{"formula": "ZnO (film, 2p3/2, C 1s at 284.8 eV, for Zn)", "source": "lab-measured", "core-level binding energy [eV]": 1021.1}
{"formula": "TiO2 (2s, for O)", "source": "lab-measured", "core-level binding energy [eV]": 22.7}
{"formula": "Ga (3d, for Ga)", "source": "lab-measured", "core-level binding energy [eV]": 18.5}
{"formula": "MoS2 (film, 3d5/2, for Mo)", "source": "lab-measured", "core-level binding energy [eV]": 229}
{"formula": "Tm (4d, for Tm)", "source": "lab-measured", "core-level binding energy [eV]": 175.5}
{"formula": "Cu2ZnSn(S0.3Se0.7)4 (3d3/2, for Sn)", "source": "lab-measured", "core-level binding energy [eV]": 494.2}
{"formula": "Co2O3 (Co 2p3/2, for Co)", "source": "lab-measured", "core-level binding energy [eV]": 779.8}
{"formula": "AlCl3 (2p, for Al)", "source": "lab-measured", "core-level binding energy [eV]": 74.9}
{"formula": "Y (3d5/2, for Y)", "source": "lab-measured", "core-level binding energy [eV]": 155.8}
{"formula": "Ho2O3 (4p1/2, for Ho)", "source": "lab-measured", "core-level binding energy [eV]": 343}
{"formula": "Eu (4d5/2, for Eu)", "source": "lab-measured", "core-level binding energy [eV]": 127.7}
{"formula": "MnO (2p3/2, for Mn)", "source": "lab-measured", "core-level binding energy [eV]": 641.7}
{"formula": "Rb (4p3/2, for Rb)", "source": "lab-measured", "core-level binding energy [eV]": 15.2}
{"formula": "Y2O3 (film, O 1s, for O)", "source": "lab-measured", "core-level binding energy [eV]": 529.5}
{"formula": "NbO (film, 3d3/2, in mixed niobium oxide film, for Nb)", "source": "lab-measured", "core-level binding energy [eV]": 206.5}
{"formula": "(Al0.65Ga0.35)2O3 (film, Ga 2p3/2, for Ga)", "source": "lab-measured", "core-level binding energy [eV]": 1118}
{"formula": "CeF4(H2O) (3d5/2, for Ce)", "source": "lab-measured", "core-level binding energy [eV]": 902.9}
{"formula": "Bi (5p3/2, for Bi)", "source": "lab-measured", "core-level binding energy [eV]": 92.4}
{"formula": "Tm (4d, for Tm)", "source": "lab-measured", "core-level binding energy [eV]": 180}
{"formula": "Sb (N2,3 (4p), for Sb)", "source": "lab-measured", "core-level binding energy [eV]": 99}
{"formula": "CuCo2S4 (carrollite, 2p3/2, for S)", "source": "lab-measured", "core-level binding energy [eV]": 161.2}
{"formula": "Ti (L3 (2p3/2), for Ti)", "source": "lab-measured", "core-level binding energy [eV]": 455}
{"formula": "Bi2MoO6 (3d3/2, Mo6+, for Mo)", "source": "lab-measured", "core-level binding energy [eV]": 235.4}
{"formula": "Na2CO3 (film, C 1s, component of SEI layer on hard carbon, before sputtering, for C)", "source": "lab-measured", "core-level binding energy [eV]": 289.2}